NbRu₃ is a metal, with no band gap.

Hf0.75Nb0.25 is metallic, so its band gap is 0 eV.